Reported measurements

compound	heat of fusion (measured) [kJ/mol]
Sn (body-centred tetragonal)	6.97
SnBr4	12.6
XeF6 (solid)	5.745
K (bcc)	2.3
Mn5Si3	173
Na2W2O7	72.6
BiCl3	23.6
BeO	81
Fe (δ (bcc))	13.81
MgI2	26
Nb	28
H2SO4(H2O)	19.46
MgO (Fm-3m, periclase)	77.4
BeO (solid-2)	63.178
Ge3Bi2Te6	213
H2SO4	9.87
H2O (ice, at 0 °C)	6.0095
P4O6	14.2
PbSiO3 (alamosite)	34.5
AgCl	12.97
BiCl3	24
YbF3	29.7
Fe3O4 (magnetite)	138
Ta (Im-3m, bcc)	36.57